When Cu (298 K) is measured, the Poisson's ratio is 0.32.
Researchers measured Au (Fm-3m, fcc) and found that its Poisson's ratio is 0.42.